Experimental results

CaBi4Ti4O15 (ceramic, Aurivillius, textured 82%, spark plasma sintered) was studied experimentally, and its piezoelectric coefficient d33 equals 25 pC/N.

As measured, (Bi0.5Na0.5TiO3)0.88(Bi0.5K0.5TiO3)0.12 (0.2 wt% CeO2 added) is found to have a piezoelectric coefficient d33 of 132 pC/N.

K0.49Na0.5Bi0.01Nb0.98Ti0.02O3 (ceramic, KNN with 2% BNT, morphotropic composition) was studied experimentally, and its piezoelectric coefficient d33 equals 195 pC/N.

BaBi8Ti7O27 (ceramic, Aurivillius intergrowth) was studied experimentally, and its piezoelectric coefficient d33 equals 6.7 pC/N.

As measured, LiH3(SeO3)2 (298 K) is found to have a piezoelectric coefficient d33 of 20 pC/N.

As measured, PbTi0.48Zr0.52O3 (ceramic, poled ceramic) is found to have a piezoelectric coefficient d33 of 223 pC/N.

K0.5Na0.5NbO3 (ceramic, 0.5 mol% K4CuNb8O23 added, poled, 298 K) was studied experimentally, and its piezoelectric coefficient d33 equals 100 pC/N.

As measured, K0.475Na0.475Li0.05Nb0.95Ta0.05O3 (ceramic, perovskite, 298 K) is found to have a piezoelectric coefficient d33 of 200 pC/N.

As measured, PbZn0.3Nb0.6Ti0.1O3 (ceramic, perovskite, combustion-derived powder, sintered to 94-96% density) is found to have a piezoelectric coefficient d33 of 200 pC/N.

As measured, Bi0.5Na0.5TiO3 (ceramic) is found to have a piezoelectric coefficient d33 of 91 pC/N.

Pb(Mg0.23Nb0.46Ti0.31)O3 (ceramic, doped with 2.5% Sm) was studied experimentally, and its piezoelectric coefficient d33 equals 1250 pC/N.

(Bi0.5Na0.5TiO3)0.9(Bi0.5K0.5TiO3)0.05(BaTiO3)0.05 was studied experimentally, and its piezoelectric coefficient d33 equals 148 pC/N.

PbFe0.5Nb0.5O3 (ceramic, poled ceramic) was studied experimentally, and its piezoelectric coefficient d33 equals 101 pC/N.

PbZr0.45Ti0.55O3 (film, oriented film on substrate, along [111]) was studied experimentally, and its piezoelectric coefficient d33 equals 55 pC/N.

ZnO (298 K) was studied experimentally, and its piezoelectric coefficient d33 equals 11 pC/N.

As measured, Pb0.6Ba0.4Nb2O6 (ceramic, poled, 298 K) is found to have a piezoelectric coefficient d33 of 220 pC/N.

As measured, K0.47Na0.53NbO3 (poled along [001]C, along [001], 298 K) is found to have a piezoelectric coefficient d33 of 250 pC/N.

As measured, BaTiO3 (direct sensitivity along most sensitive axis) is found to have a piezoelectric coefficient d33 of 140 pC/N.

Na0.5K0.5NbO3 (ceramic, poled, low signal, 298 K) was studied experimentally, and its piezoelectric coefficient d33 equals 127 pC/N.

Bi0.7Ba0.3Fe0.7Ti0.3O3 (ceramic, sintered at 1000 C for 6 h) was studied experimentally, and its piezoelectric coefficient d33 equals 208 pC/N.

As measured, PbNb2O6 (ceramic) is found to have a piezoelectric coefficient d33 of 83 pC/N.

K0.5Na0.5NbO3 (ceramic, atmosphere sintered, 98.4% dense) was studied experimentally, and its piezoelectric coefficient d33 equals 102 pC/N.

As measured, Sc0.35Al0.65N (film) is found to have a piezoelectric coefficient d33 of 16 pC/N.

Na0.4512Bi0.4512Ba0.0576Sr0.04TiO3 (ceramic, perovskite, poled ceramic, 298 K) was studied experimentally, and its piezoelectric coefficient d33 equals 205 pC/N.